LaF3 (at 632.8 nm, in the basal plane, 300 K) by measurement -> refractive index 1.601
Ca4Al2Fe2O10 (at 589 nm, middle principal value) by measurement -> refractive index 2.01
Fe (film, at 644 nm, electrolytically deposited) by measurement -> refractive index 3.06
Ca2ZnSi2O7 (at 589 nm, hardystonite, in the basal plane) by measurement -> refractive index 1.669
K2HgCl4(H2O) (at 589 nm, middle principal value) by measurement -> refractive index 1.678
Ta2O5 (film, at 550 nm) by measurement -> refractive index 2.16
NaAlSi2O6 (C2/c, at 589 nm, jadeite, natural crystal, middle principal value) by measurement -> refractive index 1.657
K2Mg(SO4)2(H2O)4 (at 589 nm, leonite, least principal value) by measurement -> refractive index 1.478
Ca2FeSi2O7 (at 589 nm, ferroakermanite, along c) by measurement -> refractive index 1.673
HFeO2 (Pnma, at 589 nm, goethite, middle principal value) by measurement -> refractive index 2.393
KF(H2O)2 (at 589 nm, middle principal value, 298 K) by measurement -> refractive index 1.352
Ba2NaNb5O15 (at 633 nm, mm2, along a) by measurement -> refractive index 2.3222
Y3Al5O12 (at 1060 nm, LPE film on sapphire) by measurement -> refractive index 1.818
SiO2 (amorphous, at 230.2 nm, vitreous silica, type III silica, 1101 K) by measurement -> refractive index 1.536
Si3N4 (amorphous, film, at 632.8 nm, laser CVD film, hydrogenated, 5 at.% O, 4 at.% C) by measurement -> refractive index 1.85
TiO2 (P42/mnm, powder, rutile, average index) by measurement -> refractive index 2.7
NaAlSiO4 (at 589 nm, nephelite, along c) by measurement -> refractive index 1.538
C (P63/mmc, at 191 nm, graphite, in the basal plane) by measurement -> refractive index 0.678
Ca5(SiO4)2(CO3) (P21/c, at 589 nm, spurrite, greatest principal value) by measurement -> refractive index 1.676
Na0.326K0.05Ca0.624Al1.624Si2.376O8 (at 589 nm, labradorite, natural sample, formula from mol% Ab-An-Or, middle principal value) by measurement -> refractive index 1.5665
NaAl(CO3)(OH)2 (at 589 nm, dawsonite, Albania natural crystal, greatest principal value) by measurement -> refractive index 1.589
NH4V(SO4)2(H2O)12 (alum, cubic, violet light) by measurement -> refractive index 1.4858
BeAl2O4 (at 500 nm, greatest principal value) by measurement -> refractive index 1.7544
Au (at 405 nm) by measurement -> refractive index 1.34